Experimental results

Q: What resistivity has been measured for WSi2 (I4/mmm, polycrystal, MoSi2 type, hot-pressed)?
A: 33 μΩ cm.

Q: What resistivity has been measured for W0.75Re0.25 (polycrystal, 0.5 mm wire, 1773 K)?
A: 68 μΩ cm.

Q: What resistivity has been measured for U (293 K)?
A: 27 μΩ cm.

Task: give the experimental result for Au (300 K).
Answer: resistivity 2.2 μΩ cm

Task: give the experimental result for MoSi2 (I4/mmm, tetragonal, 193 K).
Answer: resistivity 19 μΩ cm

Q: What resistivity has been measured for Rh (773 K)?
A: 15 μΩ cm.

Q: What resistivity has been measured for Mo (273 K)?
A: 4.9 μΩ cm.

Task: give the experimental result for IrO2 (film, pulsed laser deposited, 0.25-0.65 um thick, 298 K).
Answer: resistivity 39 μΩ cm

Q: What resistivity has been measured for Ag (293 K)?
A: 1.5 μΩ cm.

Q: What resistivity has been measured for Os (printed as electrical conductivity, 293 K)?
A: 9.5 μΩ cm.

Task: give the experimental result for HfSi2 (film, typical polycrystalline film, 100-300 nm thick).
Answer: resistivity 70 μΩ cm

Task: give the experimental result for W (DC conductivity, 298 K).
Answer: resistivity 5.5 μΩ cm

Q: What resistivity has been measured for Fe0.156Ni0.844 (15 wt% Fe, 300 K)?
A: 14 μΩ cm.

Q: What resistivity has been measured for Mo0.886Re0.114 (1473 K)?
A: 56 μΩ cm.

Q: What resistivity has been measured for Ce (fcc, 298 K)?
A: 75 μΩ cm.

Q: What resistivity has been measured for Re (printed as conductivity, 273 K)?
A: 19 μΩ cm.

Q: What resistivity has been measured for TaC (cubic)?
A: 42 μΩ cm.

Task: give the experimental result for NbSi2 (film, co-sputtered film, 298 K).
Answer: resistivity 70 μΩ cm

Q: What resistivity has been measured for Al (pure metal)?
A: 2.6 μΩ cm.

Q: What resistivity has been measured for Mo (wire)?
A: 5.7 μΩ cm.

Task: give the experimental result for Mo6Se8 (grown with Cl or Br transport agent, lightly halogen-doped, 30% uncertainty, 298 K).
Answer: resistivity 600 μΩ cm

Task: give the experimental result for Fe (conductivity, solid at melting point, 1809 K).
Answer: resistivity 132 μΩ cm

Task: give the experimental result for Pb (electrical conductivity, 300 K).
Answer: resistivity 20 μΩ cm

Q: What resistivity has been measured for Cr3C2 (zero porosity, 293 K)?
A: 75 μΩ cm.

Task: give the experimental result for Ni (fcc, probably commercial, 293 K).
Answer: resistivity 8.5 μΩ cm

Task: give the experimental result for Pr (hexagonal, 295 K).
Answer: resistivity 67 μΩ cm

Task: give the experimental result for Mo (Im-3m, bcc).
Answer: resistivity 5.6 μΩ cm

Task: give the experimental result for NiTi (austenite).
Answer: resistivity 82 μΩ cm

Q: What resistivity has been measured for Cr (conductivity, 298 K)?
A: 13 μΩ cm.

Q: What resistivity has been measured for Ti (electrical conductivity, 293 K)?
A: 42 μΩ cm.

Task: give the experimental result for Mg (P63/mmc, hcp, 293 K).
Answer: resistivity 4.4 μΩ cm

Task: give the experimental result for Th (295 K).
Answer: resistivity 15 μΩ cm